Values from experiment

| compound | Young's modulus [GPa], lab-measured |
|---|---|
| Ge28Sb12Se60 (amorphous) | 22.1 |
| Nb2AlC (211 MAX phase) | 294 |
| In | 13 |
| U (polycrystal, α-rolled at 600 C, 298 K) | 192 |
| Si3N4 (ceramic, α and β mixture, hot isostatically pressed, Mg, Fe, Al, W impurities) | 310 |
| Ag0.809In0.142Cd0.049 (fcc, dynamic modulus, 673 K) | 61.2 |
| Ti0.9315In0.0685 (P63/mmc, polycrystal, alpha, 15 wt% In) | 141.1 |
| CaCO3 (Pnma, aragonite) | 80 |
| Si ((100) face) | 130.2 |
| Si (Fd-3m, diamond, along [110]) | 168 |
| Al2SiO5 (Pnma, sillimanite) | 235.9 |
| GaAs | 123 |